When LiNbO3 (film, at 632.8 nm, single-crystal film on c-LiTaO3, in the basal plane) is measured, the refractive index is 2.288. Researchers measured SnO2 (film, at 550 nm) and found that its refractive index is 1.88. Researchers measured CaMn(HAsO4)2(H2O)2 (P-1, at 589 nm, fluckite, greatest principal value) and found that its refractive index is 1.642. Researchers measured Ta2O5 (film, at 630 nm, crystalline, annealed at 700 C) and found that its refractive index is 2.06. Researchers measured K3HfF7 (at 589 nm) and found that its refractive index is 1.403. When Lu2SiO5 (at 420 nm, Ce-doped) is measured, the refractive index is 1.82. When CeO2 (at 500 nm) is measured, the refractive index is 2.541. Researchers measured C (Fd-3m, diamond, low-frequency limit, 298 K) and found that its refractive index is 2.387. When FeSi2 (β) is measured, the refractive index is 5.6. When ZnS (bulk value) is measured, the refractive index is 2.37. When Cu(UO2)2(PO4)2(H2O)8 (P4/nmm, at 440 nm, metatorbernite, along c) is measured, the refractive index is 1.646. Researchers measured SiO2 (P41212, at 589 nm, low-cristobalite, synthetic, mean index, white light, 298 K) and found that its refractive index is 1.485. Researchers measured NaB3O5(H2O)2 (C2/c, at 589 nm, ameghinite, middle principal value) and found that its refractive index is 1.528. When ZnS (F-43m, at 400 nm, sphalerite) is measured, the refractive index is 2.52. When Ca2Mn3(PO4)3O2(H2O)3 (P21/c, at 589 nm, pararobertsite, middle principal value) is measured, the refractive index is 1.81. Researchers measured ZnSe (at 750 nm, cubic) and found that its refractive index is 2.5384.